KAu(NO3)4 (P21/c, shortest of four distinct K-O distances, for K-O) | measured | bond length 2.74 Å